Laboratory data

[experimental] CaSnO3 (perovskite, distorted perovskite, multiple cell): monoclinic angle β = 91.5 °
[experimental] WO2 (powder, commercial powder): monoclinic angle β = 120.69 °
[experimental] GdTaO4 (M (monoclinic)): monoclinic angle β = 95.6 °
[experimental] PbN2S2(NH3) (monoclinic): monoclinic angle β = 94.3 °
[experimental] NH4HgCl2(SCN): monoclinic angle β = 92.84 °
[experimental] KPrSiSe4 (monoclinic): monoclinic angle β = 108.26 °
[experimental] FeNH4HP3O10: monoclinic angle β = 112.21 °
[experimental] K1.4Sn2.2Bi7.4Se14: monoclinic angle β = 109.52 °
[experimental] Al2(PO4)(VO4)(H2O)6 (metaschoderite): monoclinic angle β = 101 °
[experimental] K4Mg4Cl4(SO4)4(H2O)11 (kainite): monoclinic angle β = 95 °
[experimental] Ce3Fe25.0Cr4.0H5.4 (powder): monoclinic angle β = 96.87 °
[experimental] Hg2(OHg)2(NO3)2 (P21/c setting): monoclinic angle β = 98.84 °